Reported measurements

Experiments find that SiC (P63mc, (000-1) face, 6H, n-type, C-terminated, annealed at 150 C, with Cu) has a Schottky barrier for electrons of 1.6 eV.
Experiment gives SiC (P63mc, 4H, annealed contact, effective barrier of inhomogeneous contact, with W) a Schottky barrier for electrons of 1.15 eV.
Experiments find that SiO2 (metal Fermi level to SiO2 conduction band edge, MOS structure, with Al) has a Schottky barrier for electrons of 3.2 eV.
Experiment gives Si (n-type Si, with MoSi2) a Schottky barrier for electrons of 0.65 eV.
Experiment gives Si (lightly doped n-type, with Be) a Schottky barrier for electrons of 0.75 eV.
Experiments find that SiC (P63mc, 4H, n-type epilayer, ideality factor about 1, with Ni) has a Schottky barrier for electrons of 1.63 eV.
Experiments find that Si ((100) face, n-type, epitaxial flat unfaceted interface, with NiSi2) has a Schottky barrier for electrons of 0.4 eV.
Experiment gives Si (n-type, back-sputtered surface, with PtSi, 300 K) a Schottky barrier for electrons of 0.86 eV.
Experiments find that Ga2O3 (β, Ni/Au contact, ideality factor 1.08, with Ni, 298 K) has a Schottky barrier for electrons of 1.1 eV.
Experiment gives Al0.21Ga0.79N (n-type, with W) a Schottky barrier for electrons of 0.63 eV.
Experiment gives SiC (6H, n-type, contact annealed at 950 C, with Ni2Si) a Schottky barrier for electrons of 1.42 eV.
Experiments find that GaAs (n-type, apparent barrier, annealed at 100 C, inhomogeneous interface, with Al) has a Schottky barrier for electrons of 0.72 eV.
Experiment gives SrTiO3 (Nb-doped n-type; contact is LSMO (La-Sr manganite, composition not stated); zero bias, 298 K) a Schottky barrier for electrons of 0.92 eV.
Experiments find that GaAs (n-type, highest reported value, with Mo, 300 K) has a Schottky barrier for electrons of 1.04 eV.
Experiments find that Al2O3 (film, barrier 2 of asymmetric Al-Al2O3-Al tunnel junction, gaseous anodized oxide, with Al) has a Schottky barrier for electrons of 2.4 eV.
Experiments find that GaAs (n-type, after 800 C 10 s anneal, with NbN) has a Schottky barrier for electrons of 0.73 eV.
Experiment gives ZnS (vacuum-cleaved surface, with Pd, 298 K) a Schottky barrier for electrons of 1.87 eV.
Experiments find that GaAs ((100) face, n-type, CE surface, with Au, 300 K) has a Schottky barrier for electrons of 0.89 eV.
Experiment gives SiC (P63mc, film, 4H, Si face, n-type epilayer, with Ni) a Schottky barrier for electrons of 1.69 eV.
Experiments find that GaN (1e+16 carriers per cm³, graphene contact, Si-doped n-type, after annealing, with C) has a Schottky barrier for electrons of 0.7 eV.
Experiment gives Ga2O3 (β, with Au) a Schottky barrier for electrons of 1.98 eV.
Experiments find that SiC (4H, with Ti) has a Schottky barrier for electrons of 1.27 eV.
Experiment gives Si ((100) face, approximate; Au film deposited at 100 °C, unannealed, interdiffused interface, with Au) a Schottky barrier for electrons of 0.77 eV.
Experiments find that SiC (P63mc, 4H, n-type, approximate, silicide formed by annealing Ni, with Ni2Si) has a Schottky barrier for electrons of 1.6 eV.